Experimental results

compound	size of the valence band offset (experimental) [eV]
Al2O3 (film, ALD Al2O3, type I, error 0.20 eV, with Ga2O3, Ga2O3's edge is higher)	0.07